| formula | Schottky barrier for electrons [eV], measured |
|---|---|
| Si (n-type, amorphous alloy contact, as-sputtered, with N21Ni30W49) | 0.59 |
| GaAs (n-type, higher-barrier phase of inhomogeneous contact, etched surface with native oxide, with Al) | 0.9 |
| Si ((111) face, type B epitaxial interface, with Al) | 0.71 |
| MoS2 (monolayer, with Ti) | 0.06 |
| GaAs (sputtered Au:Mo contact, annealed 400 C 23 h, with Mo) | 0.82 |
| Y2O3 (film, passive film grown on the metal, in electrolyte, with Y) | 2.1 |
| SiC (P63mc, 6H, n-type, as-deposited contact, with Ti) | 0.88 |
| SiC (P63mc, 4e+15 carriers per cm³, 4H, effective barrier of inhomogeneous contact, n-type epilayer, annealed at 500 C, Richardson constant anomalously low, with Mo) | 1.17 |
| Si (n-type, highest reported value, with Ni, 300 K) | 0.74 |
| GaN (with Ni) | 1.12 |
| CdS (in hydrogen, with Rh) | 0.75 |
| GaAs ((100) face, effective, 0.1 V reverse bias, n-type, NH4OH-treated surface, HCl step first, with Ni) | 0.63 |
| GaAs (contact annealed at 350-450 C, interface reacted, Au-Ga phase, with Au) | 0.5 |
| Si (n-type Si, with Rh) | 0.81 |
| Si (n-type Si, C54 TiSi2, with TiSi2) | 0.58 |
| GaAs ((001) face, laterally homogeneous contact, image-force corrected, with Pd) | 0.95 |
| Si ((111) face, n-type, epitaxial type-A orientation, with NiSi2) | 0.65 |
| Si (n-type, with Al) | 0.7 |
| GaAs ((100) face, n-type, with Pd) | 0.91 |
| Si ((100) face, n-type, with PtSi) | 0.87 |
| GaAs ((100) face, n-type, 1.5 A Se interlayer, with Al) | 0.52 |
| GaAs (n-type, Au deposited at 77 K, ideality factor 1.17, with Au, 298 K) | 0.95 |
| Si ((100) face, n-type, no intentional heat treatment, interface may contain Pd2Si, with Pd) | 0.74 |
| GaAs (n-type, with Pd) | 0.85 |
| GaAs (annealed 500 C 30 min, degraded interface, ideality factor 1.30, with PtSi1.6) | 0.74 |
| Si (n-type, highest reported value, with Au, 300 K) | 0.83 |
| GaAs ((110) face, in situ cleaved, n-type, with Au) | 0.88 |
| SiC (P63mc, (000-1) face, 6H, n-type, C face, with Pd, 300 K) | 1.58 |
| GaAs (n-type, after annealing, with Au) | 0.8 |
| SiC (F-43m, film, (111) face, 3C, defect-limited large diode, ideality factor above 2, grown on 4H-SiC, with Au) | 0.7 |
| SiC (P63mc, 6H, n-type, contact deposited at 900 C, with WC) | 0.79 |
| In0.1Ga0.9N (film, 6e+17 carriers per cm³, n-type, contact annealed at 300 C, with Ir) | 1.21 |